formula	cohesive energy (experimental) [kcal/mol]
Ca (latent heat of vaporization)	42.8
LiCl	165.2
Co (heat of atomisation at 298 K, 298 K)	101.6
Er (heat of vaporization at 0 K, 0 K)	76.1
Pb (standard sublimation enthalpy)	47
Ne (solid, heat of sublimation)	0.52
Dy	70.2
Mo (0 K)	157.1
Pb (enthalpy of formation of gaseous atoms at 298 K, 298 K)	46.6
Ge (enthalpy of atomisation at 298 K, 298 K)	90
Sn (tabulated as atomization energy of the element)	72
Ag (Fm-3m, fcc, sublimation enthalpy at 298 K, 298 K)	69.12
As (rhombohedral, sublimation enthalpy to monatomic gas, 298.15 K)	72.12
Pd (heat of vaporization to atoms)	93
S (enthalpy of atomisation at 298 K, 298 K)	66.2
Ru (enthalpy of atomisation at 298 K, 298 K)	153